{"formula": "Ba10(PO4)6Cl2 (P63/m, apatite)", "source": "experimental", "unit cell": "a = 10.284 Å, c = 7.651 Å"}
{"formula": "LiZn0.5Ge1.5O4 (spinel)", "source": "experimental", "unit cell": "a = 8.213 Å"}
{"formula": "Sn3O2SO4 (orthorhombic)", "source": "experimental", "unit cell": "a = 5.02 Å, b = 13.8 Å, c = 15.43 Å"}
{"formula": "Kr (solid, 82 K)", "source": "experimental", "unit cell": "a = 5.69 Å"}
{"formula": "Be2Cr (P63/mmc, MgZn2 type (C14))", "source": "experimental", "unit cell": "a = 4.27 Å, c = 6.92 Å"}
{"formula": "Mg1.4Fe0.6SiS4 (olivine)", "source": "experimental", "unit cell": "a = 12.633 Å, b = 7.348 Å, c = 5.901 Å"}
{"formula": "MnCoSi (Co2Si type)", "source": "experimental", "unit cell": "a = 5.819 Å, b = 3.691 Å, c = 6.853 Å"}
{"formula": "Si (Fd-3m, diamond, at 1 atm, float-zone, dislocation-free, 298 K)", "source": "experimental", "unit cell": "a = 5.431 Å"}
{"formula": "AuPb2BiTe2S3 (buckhornite)", "source": "experimental", "unit cell": "b = 12.308 Å"}
{"formula": "Mg1.94Fe0.06SiO4 (forsterite, 293 K)", "source": "experimental", "unit cell": "a = 10.19 Å, b = 5.973 Å, c = 4.74 Å"}
{"formula": "U (α, 298 K)", "source": "experimental", "unit cell": "a = 2.854 Å, b = 5.868 Å, c = 4.956 Å"}
{"formula": "Fe0.65Ni0.35 (fcc)", "source": "experimental", "unit cell": "a = 3.59 Å"}
{"formula": "TbInAu (P-62m, powder, Fe2P type)", "source": "experimental", "unit cell": "c = 3.951 Å"}
{"formula": "CoCu2Sn (Fm-3m, Cu2AlMn type (L21))", "source": "experimental", "unit cell": "a = 5.98 Å"}
{"formula": "(NH4)2IrCl6 (cubic cell)", "source": "experimental", "unit cell": "a = 9.87 Å"}
{"formula": "Mg24Lu5 (I-43m, αMn type)", "source": "experimental", "unit cell": "a = 11.185 Å"}